Laboratory data

Measurements on AlN (film, effective thin-film e31,f, sputtered) yield a piezoelectric coefficient e31 of -1.05 C/m².
Measurements on CdS (P63mc, wurtzite) yield a piezoelectric coefficient e31 of -0.25 C/m².
By experiment, one obtains for PbMg0.2233Nb0.4467Ti0.33O3 (poled, small signal, laboratory grade) a piezoelectric coefficient e31 of -3.39 C/m².
By experiment, one obtains for GaN (P63mc, wurtzite) a piezoelectric coefficient e31 of -0.55 C/m².